Cr3Te4 (C2/m, Cr3S4 type) | measured | magnetic order ferromagnetic
TbMn2O5 (Pbam, incommensurate, Mn sublattice) | measured | magnetic order antiferromagnetic
GdOs2 (P63/mmc, C14 Laves) | measured | magnetic order ferromagnetic
Pr0.5Sr0.5MnO3 (A-type; ferromagnetic metal at higher temperature) | measured | magnetic order antiferromagnetic
Ta2Co4O9 (P-3c1) | measured | magnetic order antiferromagnetic
YTiO3 (GdFeO3 type) | measured | magnetic order ferromagnetic
GdTiO3 (Pnma, GdFeO3 type) | measured | magnetic order ferrimagnetic
Ba3LiIr2O9 (hexagonal perovskite) | measured | magnetic order antiferromagnetic
KCrF3 (tetragonal distorted perovskite, A-type) | measured | magnetic order antiferromagnetic
Cu0.15Mn0.85 (powder, tetragonal, nearly cubic) | measured | magnetic order antiferromagnetic
CrSBr (monolayer, FeOCl type) | measured | magnetic order ferromagnetic
CaCrO3 (Pnma, perovskite) | measured | magnetic order antiferromagnetic
YMnO3 (P63cm, hexagonal, weak spontaneous moment) | measured | magnetic order antiferromagnetic
GdCo12B6 (R-3m) | measured | magnetic order ferrimagnetic
LaCaFeO4 | measured | magnetic order antiferromagnetic
MnCO3 | measured | magnetic order antiferromagnetic
Mn3Rh (Pm-3m, Cu3Au type, triangular non-collinear) | measured | magnetic order antiferromagnetic
Ce7Ni3 (P63mc, Th7Fe3 type) | measured | magnetic order antiferromagnetic
PbCrBO4 (sillimanite type, antiferromagnetic within chains, ferromagnetic between chains) | measured | magnetic order antiferromagnetic
Mn(NH4)2(SO4)2(H2O)6 (monoclinic) | measured | magnetic order antiferromagnetic
NdS1.45 | measured | magnetic order ferromagnetic
Gd0.62Cu0.38 (amorphous, film, 4.2 K) | measured | magnetic order ferromagnetic
AlDyNi | measured | magnetic order ferromagnetic
La0.5Ca0.5MnO3 (charge-ordered, ferromagnetic at higher temperature) | measured | magnetic order antiferromagnetic